Measured properties

## KBO2
Measured results
heat of fusion: 31.38 kJ/mol

## Ta (Im-3m, bcc)
Measured results
heat of fusion: 36.57 kJ/mol